Values from experiment

## TiO2 (film, film with permittivity 60)
Measured results
breakdown field: 3.2 MV/cm

## CaCu3Ti4O12 (ceramic, undoped, limited by grain-boundary barriers, depends on grain size)
Measured results
breakdown field: 0.0011 MV/cm

## GaAs
Measured results
breakdown field: 0.6 MV/cm

## C (Fd-3m, diamond, CVD diamond)
Measured results
breakdown field: 10 MV/cm